The bandgap of magnesium germanium phosphide (MgGeP2) is about 2.0 eV.

Gallium phosphide (GaP) is characterized by a bandgap of 2.26 eV.

The valence and conduction bands of NH4H2PO4 are separated by 6.8 eV.

The conduction band of CsPbPSe4 lies 2.08 eV above its valence band.